Reported measurements

Q: What band gap has been measured for MnO2 (monolayer, exfoliated nanosheet film)?
A: 2.23 eV.